Measured properties

[measured] ZnS: electron mobility = 110 cm²/(V s)
[measured] GaN (film, 4 um MBE epilayer on sapphire, 210 nm buffer annealed 5 min, Hall): electron mobility = 229 cm²/(V s)
[measured] GaAs (film, 6.6e+14 carriers per cm³, undoped n-type vapour-grown epitaxial layer; carrier density at 300 K, Hall, 77 K): electron mobility = 70000 cm²/(V s)
[measured] InAs (n-type, doped, 295 K): electron mobility = 27000 cm²/(V s)
[measured] SiC (1e+16 carriers per cm³, 15R, 300 K): electron mobility = 380 cm²/(V s)
[measured] AlP (zincblende, 300 K): electron mobility = 80 cm²/(V s)
[measured] ZnO (film, 1.5e+18 carriers per cm³, n-type, epitaxial on sapphire, deposited at 650 C, in the basal plane, Hall, 300 K): electron mobility = 24 cm²/(V s)
[measured] TiC0.928 (Hall, 298 K): electron mobility = 9 cm²/(V s)